[experimental] K0.9Mn0.1Mg3Si3FeO10(OH)2 (phlogopite): unit cell = a = 5.36 Å, b = 9.29 Å, c = 10.41 Å
[experimental] BaFe12O19 (powder, hexagonal): unit cell = a = 5.88 Å, c = 23.2 Å
[experimental] NaAlSi3O8 (powder, high albite, natural, An1.0Or0.7, annealed at 1050 C): unit cell = a = 8.159 Å, b = 12.861 Å, c = 7.11 Å
[experimental] Sc2Se3 (Sc2S3 type, orthorhombic, 298 K): unit cell = a = 10.841 Å, b = 7.67 Å, c = 22.977 Å
[experimental] NaNbO3 (perovskite, cubic or pseudocubic perovskite cell): unit cell = a = 3.915 Å
[experimental] Ca4.30Ce5.70(SiO4)6F1.0(OH)1.0 (P63/m, apatite): unit cell = a = 9.58 Å, c = 6.98 Å
[experimental] PdSe (P42/m, B34): unit cell = a = 6.73 Å, c = 6.91 Å
[experimental] Mg3(PO4)2(H2O)8 (bobierrite): unit cell = a = 4.667 Å, b = 27.926 Å, c = 10.067 Å
[experimental] V2GeC (211 MAX phase): unit cell = a = 3 Å, c = 12.25 Å
[experimental] GaLi3N2 (E9_d): unit cell = a = 9.594 Å
[experimental] K3Li2Nb5O15 (K2O:Li2O:Nb2O5 = 31:26:43 mol%): unit cell = a = 12.583 Å, c = 4.041 Å
[experimental] KMnF3 (orthorhombic, distorted perovskite, Pbnm setting, 65 K): unit cell = a = 5.9 Å, b = 5.9 Å, c = 8.33 Å